Rubidium molybdenyl iodate (RbMoO3(IO3)) (Eg = 3.1 eV) is a wide-gap material.

Consider rubidium fluoride (RbF), which has a gap of 10.3 eV.